K (273 K) | experimental | heat capacity 28.81 J/(mol K)
SiO2 (quartz, 300 K) | experimental | heat capacity 44.7 J/(mol K)
NiFe2O4 (powder, spinel, 298.16 K) | experimental | heat capacity 146 J/(mol K)
P | experimental | heat capacity 24.6 J/(mol K)
MgAl2O4 (spinel, 300 K) | experimental | heat capacity 125 J/(mol K)
MgCl2 (298 K) | experimental | heat capacity 71.03 J/(mol K)
LaCoO3 (298 K) | experimental | heat capacity 106 J/(mol K)
As (R-3m, α, 298 K) | experimental | heat capacity 24.43 J/(mol K)
P (white, 298 K) | experimental | heat capacity 23.3 J/(mol K)
Mg (298 K) | experimental | heat capacity 24.5 J/(mol K)
PbCO3 (298.15 K) | experimental | heat capacity 87.4 J/(mol K)
As (α, grey metallic, 298.15 K) | experimental | heat capacity 24.6 J/(mol K)
Sb2O4 (298.15 K) | experimental | heat capacity 114.6 J/(mol K)
BN (298 K) | experimental | heat capacity 21 J/(mol K)
CaSO4(H2O)2 (gypsum, mean over range, 273 to 373 K) | experimental | heat capacity 190 J/(mol K)
Fe2SiO4 (298 K) | experimental | heat capacity 132.8 J/(mol K)
Hf (hcp, 298 K) | experimental | heat capacity 26.2 J/(mol K)
Sb2S3 (stibnite, 273 K) | experimental | heat capacity 118 J/(mol K)
CuSO4(H2O) (monoclinic, 298 K) | experimental | heat capacity 130.9 J/(mol K)
Ti (P63/mmc, α, 293 K) | experimental | heat capacity 24.8 J/(mol K)
Ca(OH)2 (constant value over range, 276 to 373 K) | experimental | heat capacity 89.5 J/(mol K)
VCl2 (298.15 K) | experimental | heat capacity 71.9 J/(mol K)
SiO2 (amorphous, film, TEOS-deposited oxide) | experimental | heat capacity 50.4 J/(mol K)
Sn (cast, 273 to 373 K) | experimental | heat capacity 27.8 J/(mol K)